InP (F-43m, zincblende) by measurement -> electron mass 0.078 m_e
InAs by measurement -> electron mass 0.022 m_e
SiC (P63mc, 6H, in the basal plane) by measurement -> electron mass 0.43 m_e
CuCl by measurement -> electron mass 0.5 m_e